Researchers measured Na2Cu(CO3)2(H2O)3 (at 589 nm, chalconatrite, middle principal value) and found that its refractive index is 1.5.